Reported measurements

BaSO4 (barite) by measurement -> unit cell a = 8.88 Å, b = 5.45 Å, c = 7.15 Å
TaS3 (monoclinic) by measurement -> unit cell a = 9.52 Å, b = 3.34 Å, c = 14.91 Å
Bi2MoO6 (koechlinite) by measurement -> unit cell a = 5.5 Å, b = 16.21 Å, c = 5.48 Å
Ti3Ga (P63/mmc, D0_19 (Ni3Sn type)) by measurement -> unit cell c = 4.64 Å